Values from experiment

Kr (Fm-3m, fcc) | lab-measured | unit cell a = 5.71 Å
RbEuGeS4 (monoclinic) | lab-measured | unit cell a = 6.5 Å, b = 6.69 Å, c = 8.96 Å
NiS (P63/mmc, β, NiAs type) | lab-measured | unit cell a = 3.43 Å, c = 5.31 Å
Ti (β, 1173 K) | lab-measured | unit cell a = 3.32 Å
Zr2O(SO4)3(H2O)5 (monoclinic) | lab-measured | unit cell a = 13.13 Å, b = 6.5 Å, c = 15.13 Å
Y(NO3)3(H2O)6 (triclinic) | lab-measured | unit cell a = 9.15 Å, b = 12.1 Å, c = 6.72 Å
MgNi2 (P63/mmc, C36 Laves) | lab-measured | unit cell a = 4.83 Å, c = 15.83 Å
Nd3B2N4 (orthorhombic) | lab-measured | unit cell c = 10.76 Å
NaYb(MoO4)2 (I41/a, scheelite) | lab-measured | unit cell a = 5.17 Å
HfMoSi (NiTiSi type) | lab-measured | unit cell a = 6.93 Å, b = 3.51 Å, c = 8.2 Å
FeOOH (γ, lepidocrocite) | lab-measured | unit cell a = 3.07 Å, b = 12.53 Å, c = 3.88 Å
LaMn0.6Fe0.4O3 (perovskite, Pbnm) | lab-measured | unit cell a = 5.53 Å, b = 5.52 Å, c = 7.82 Å
NH4Cs2(UO2)2F7 | lab-measured | unit cell a = 6.53 Å, b = 8.55 Å, c = 12.43 Å
Pr1.8La0.2Ni0.74Cu0.21Ga0.05O4 (I4/mmm, K2NiF4 type, oxygen-excess O4+delta, 1288.75 K) | lab-measured | unit cell a = 3.88 Å, c = 12.74 Å
Co3BO5 (ludwigite) | lab-measured | unit cell a = 9.28 Å
GaAs0.9Sb0.1 (homogeneously melted and annealed) | lab-measured | unit cell a = 5.67 Å
W (α, bcc) | lab-measured | unit cell a = 3.16 Å
NaAl(PO4)F (lacroixite, monoclinic) | lab-measured | unit cell c = 6.88 Å
Nb2Se9 (triclinic) | lab-measured | unit cell a = 8.18 Å, b = 8.32 Å, c = 13.08 Å
K5Nd(MoO4)4 (R-3m, palmierite, hexagonal axes) | lab-measured | unit cell c = 20.86 Å
CuIn0.61Ga0.39Se2 (I-42d, chalcopyrite) | lab-measured | unit cell a = 5.7 Å, c = 11.35 Å
NaPb3 (fcc) | lab-measured | unit cell a = 4.88 Å
Nb0.82Zr0.18 (polycrystal, bcc, precipitate in alloy annealed at 500 C, composition inferred) | lab-measured | unit cell a = 3.34 Å
CaAl2(Si2O7)(OH)2(H2O) (lawsonite) | lab-measured | unit cell a = 8.79 Å, b = 5.85 Å, c = 13.14 Å